{"formula": "La6B4N10 (monoclinic)", "source": "experimental", "monoclinic angle β [°]": 90.005}
{"formula": "Ho2Co3Ge5 (Lu2Co3Si5 type)", "source": "experimental", "monoclinic angle β [°]": 91.9}
{"formula": "Dy2(OH)4SO4 (powder)", "source": "experimental", "monoclinic angle β [°]": 99.508}
{"formula": "Pu (beta, body-centered monoclinic, 463 K)", "source": "experimental", "monoclinic angle β [°]": 92.13}